Experimental results

Tl2Cu3FeSe4 (at 400 nm, bukovite, R2, higher of two polarisations) | experimental | reflectance 28.1 %
MnS (at 589 nm, alabandite) | experimental | reflectance 21 %
Cu12Sb4S13 (I-43m, at 640 nm, tetrahedrite, natural mineral, polished section) | experimental | reflectance 31 %
Ag3AuSe2 (at 540 nm, fischesserite, Rmin, average of two) | experimental | reflectance 25.9 %
PbSe (Fm-3m, at 700 nm, clausthalite) | experimental | reflectance 47.2 %
Ni2FeAs2 (at 640 nm, oregonite) | experimental | reflectance 54.2 %
Cu (film, at 1500 nm, freshly evaporated mirror coating) | experimental | reflectance 98.5 %
CoAs3 (Im-3, at 640 nm, skutterudite, natural mineral, polished section) | experimental | reflectance 53 %
Ag (at 750 nm) | experimental | reflectance 99 %
NiAs (at 640 nm, nickeline, R1, polarised minimum) | experimental | reflectance 60 %
ZnS (P63mc, at 464 nm, wurtzite, natural mineral, very low iron) | experimental | reflectance 17.4 %
Au (at 10000 nm, 25 deg incidence, bright metal surface, 298 K) | experimental | reflectance 98 %
NH4Al(SO4)2(H2O)12 (at 22000 nm, alum) | experimental | reflectance 6.5 %
Ir (at 9380 nm) | experimental | reflectance 95.6 %
As (Cmce, at 420 nm, arsenolamprite, R2, natural mineral) | experimental | reflectance 56.8 %
Pd (film, at 381 nm) | experimental | reflectance 61.5 %